Reported measurements

## Al2O3 (R-3c, α, for O, 1773 to 1973 K)
Measured results
diffusion prefactor D0: 562 cm²/s

## Mo (chemical diffusion, solid solution range, for N, 1573 to 2273 K)
Measured results
diffusion prefactor D0: 0.0043 cm²/s

## Ti0.7U0.3 (γ, interdiffusion, for Ti, 1223 to 1348 K)
Measured results
diffusion prefactor D0: 0.0026 cm²/s

## Ir (for Ir, 2298 to 2937 K)
Measured results
diffusion prefactor D0: 0.36 cm²/s

## CdSe (Cd-saturated, for Cd, 818 to 1212 K)
Measured results
diffusion prefactor D0: 0.092 cm²/s

## (InO1.5)0.99(ZrO2)0.01 (ceramic, for O, 786 to 1255 K)
Measured results
diffusion prefactor D0: 0.1 cm²/s

## Ti (polycrystal, β, higher-energy term of two, for Ni, 1198 to 1873 K)
Measured results
diffusion prefactor D0: 2 cm²/s

## Al0.9889Mg0.0111 (polycrystal, for Zn, 688 to 848 K)
Measured results
diffusion prefactor D0: 0.34 cm²/s

## Ag (approximate value, for Ag)
Measured results
diffusion prefactor D0: 0.72 cm²/s

## Cd (4 at% Hg, for Hg, 429 to 475 K)
Measured results
diffusion prefactor D0: 2.6 cm²/s

## Cu (fcc, dilute limit, for D)
Measured results
diffusion prefactor D0: 0.0073 cm²/s

## Ag (infinite dilution, for Cu)
Measured results
diffusion prefactor D0: 1.2 cm²/s

## Fe0.922Si0.078 (for Fe, 1013 to 1373 K)
Measured results
diffusion prefactor D0: 8.6 cm²/s

## Mg2SiO4 (forsterite, for Mg, 1573 to 1773 K)
Measured results
diffusion prefactor D0: 0.0041 cm²/s

## Ca (for Fe, 823 to 1073 K)
Measured results
diffusion prefactor D0: 3.2e-05 cm²/s

## CaFe2O4 (for Ca, 1073 to 1473 K)
Measured results
diffusion prefactor D0: 30 cm²/s